Measured properties

| compound | linear thermal expansion coefficient [10⁻⁶/K], lab-measured |
|---|---|
| Gd2Fe14B (P42/mnm, above Curie temperature (paramagnetic), along a) | 13.4 |
| Ta2Be17 (mean, 80-1200 F, 300 to 922 K) | 12.8 |
| TiC (mean coefficient, labelled room temperature) | 7.4 |
| GdVO4 (I41/amd, zircon, along c) | 7.3 |
| Mg2SiO4 (ceramic, forsterite, typical commercial ceramic) | 10 |
| Cu (573 K) | 17.6 |
| H2O (ice I, along c, 153 K) | 25 |
| Mg2Si (polycrystal, 523 to 873 K) | 16 |
| Sb (along c, 200 K) | 16.1 |
| Mg (293 K) | 25.4 |
| Co (room temperature or 0-100 C mean) | 12.4 |
| Mn (β, 1360 K) | 45.7 |
| Fe (83 to 290 K) | 9.07 |
| Zr5Si3 (approximate value, 473 to 1273 K) | 7.2 |
| Ce2O2S (hexagonal) | 11.5 |
| BaNdCo1.4Fe0.6O6 (double perovskite, oxygen-deficient (O6-delta), high-temperature range, may include chemical expansion, 623 to 1273 K) | 22.1 |
| W (Im-3m, bcc) | 5.5 |
| Al2O3 (approximate) | 9 |
| BeO (ceramic, substrate ceramic, 298 to 573 K) | 8 |
| Er (P63/mmc, hcp, along c) | 19.5 |
| Th0.96Ce0.04O2 (Fm-3m, powder, fluorite, 298 to 1473 K) | 9.85 |
| CaMg(CO3)2 (R-3, dolomite, along c, 297 to 973 K) | 25.8 |
| Al (253 to 373 K) | 23.8 |
| W2C (298 to 1273 K) | 3.8 |
| Tl (polycrystal, 273 to 373 K) | 29.2 |
| Si3N4 (293 to 1273 K) | 2.75 |
| CdS (P63mc, wurtzite, along c) | 2.4 |
| KBr (473 K) | 42.8 |
| SiO2 (β-quartz, low-temperature trigonal form, stable below 573 C, 273 to 373 K) | 12.3 |
| ZrC (mean from room temperature to an upper limit within 540-980 C) | 7 |
| Zn (hcp, 273 K) | 30 |
| Ir | 5.7 |